Experimental results

Experiment gives KAl3(SO4)2(OH)6 (alunite) a density of 2.75 g/cm³. Experiments find that NaI(H2O)2 has a density of 2.4 g/cm³. Experiments find that Mg (printed as specific gravity, 293 K) has a density of 1.75 g/cm³. Experiments find that Mo2C (hexagonal, theoretical (fully dense)) has a density of 9.18 g/cm³.